composition & method & saturation magnetisation [T] \\
\hline
Y2Co17 (P63/mmc, Th2Ni17 type, 4.2 K) & experiment & 1.3 \\
Mg0.45Cr0.4Fe0.7O2.1 (nominal composition 45MgO-20Cr2O3-35Fe2O3 mol%) & experiment & 0.051 \\